Reported measurements

When Ge (fitted where Cv is about half the Dulong-Petit value, calorimetric) is measured, the Debye temperature is 360 K.
Researchers measured Pt (Bloch-Grüneisen fit, high-temperature value (theta/3 to theta), resistivity) and found that its Debye temperature is 240 K.
Researchers measured Bi and found that its Debye temperature is 119 K.
Researchers measured Sn (α, gray, 298 K) and found that its Debye temperature is 254 K.
Researchers measured Pb (Fm-3m, fcc, from low-temperature heat capacity, calorimetric) and found that its Debye temperature is 102 K.
Researchers measured C (diamond, low-temperature limit) and found that its Debye temperature is 2220 K.
When Rb (low-temperature limit, calorimetric) is measured, the Debye temperature is 55 K.
Researchers measured CdS and found that its Debye temperature is 219 K.